Values from experiment

According to lab measurements, CaAl2Si2O8(H2O)4 (gismondine) has a density of 2.25 g/cm³. According to lab measurements, Ca3N2 (γ, orthorhombic, theoretical density) has a density of 2.73 g/cm³. In the laboratory, Co0.503Ga0.497 (furnace-cooled) shows a density of 8.91 g/cm³. In the laboratory, FeCO3 (hexagonal) shows a density of 3.9 g/cm³. In the laboratory, Pu (γ (orthorhombic), 508 K) shows a density of 17.14 g/cm³. According to lab measurements, FeO(OH) (Cmcm, lepidocrocite (γ)) has a density of 4.09 g/cm³. In the laboratory, Pu0.934Ga0.066 (δ, 573 K) shows a density of 15.533 g/cm³. In the laboratory, Al2O3 (R-3c, corundum, synthetic) shows a density of 3.99 g/cm³.